SnCl2(H2O)2 (monoclinic, 298 K) by measurement -> density 2.7 g/cm³
InP (F-43m, zincblende, 1323 K) by measurement -> density 4.6 g/cm³
LiTaO3 (R3c) by measurement -> density 7.5 g/cm³
Tl2S by measurement -> density 8.4 g/cm³
C (graphite, 293 K) by measurement -> density 2.2 g/cm³
Ar (fcc) by measurement -> density 1.8 g/cm³
Au0.687Ag0.313 by measurement -> density 16 g/cm³
ZnO (P63mc, wurtzite) by measurement -> density 5.6 g/cm³
Ge (Fd-3m, diamond cubic, 293 K) by measurement -> density 5.3 g/cm³
Al2O3 (fibre pulled from melt) by measurement -> density 4 g/cm³
Re (293 K) by measurement -> density 21 g/cm³
CaO (lime) by measurement -> density 3.3 g/cm³
PrBa2NbO6 (Fm-3m) by measurement -> density 6.5 g/cm³
HgO (montroydite) by measurement -> density 11 g/cm³
Cu6Sn5 by measurement -> density 8.3 g/cm³
KNbO3 (rhombic) by measurement -> density 4.6 g/cm³
Ca1.5Mn0.5SiO3(OH)2 (Pbca, poldervaartite, measured specific gravity) by measurement -> density 2.9 g/cm³
ZrN (listed as bulk density) by measurement -> density 7.1 g/cm³
Ni3Al (face-centred cubic) by measurement -> density 7.5 g/cm³
BN (hexagonal, pyrolytic, pressure-annealed, highly oriented, fully dense) by measurement -> density 2.3 g/cm³
MgCO3 (specific gravity relative to water) by measurement -> density 3 g/cm³
(NH4)GaPO4(OH) (monoclinic, calculated from X-ray cell) by measurement -> density 2.9 g/cm³
Ho (hcp (α), 293 K) by measurement -> density 8.8 g/cm³
SrAl2Si2O8 (specific gravity) by measurement -> density 3.1 g/cm³
PbBi2S4 (galenabismuthite, 298 K) by measurement -> density 7 g/cm³
B6Si by measurement -> density 2.5 g/cm³
Be3Al2Si6O18 (beryl, hydrothermal synthetic emerald) by measurement -> density 2.7 g/cm³
NH4ClO3 (R3m, trigonal) by measurement -> density 1.9 g/cm³
Mo2B (I4/mcm, CuAl2 type) by measurement -> density 9.3 g/cm³
Ir (given as specific gravity) by measurement -> density 23 g/cm³
CuCl (nantokite, specific gravity) by measurement -> density 4.1 g/cm³
BiFeO3 (polycrystal) by measurement -> density 8.4 g/cm³